KI by measurement -> exciton binding energy 0.4 eV
SnO2 (P42/mnm, rutile, Rydberg of series n = 2 to 5, 1.3 K) by measurement -> exciton binding energy 0.033 eV
Ar (solid, n=1 Frenkel exciton) by measurement -> exciton binding energy 2.1 eV
SiC (P63mc, 4H) by measurement -> exciton binding energy 0.025 eV